Measured properties

composition, source, Debye temperature [K]
"NaCl (derived from measured elastic moduli at T, elastic, 750 K)", experimental, 264
"As (low-temperature limit, from T^3 law, calorimetric)", experimental, 282
"V (Im-3m, A2)", experimental, 399.3
"Fe30Co60Zr10 (amorphous, calorimetric)", experimental, 287
"CdF2 (Fm-3m, CaF2 type, diffraction, 298 K)", experimental, 317
CsCl (from measurements near half the Debye temperature), experimental, 175
CaF2 (elastic), experimental, 506
"Pd (gas-free, diffraction)", experimental, 267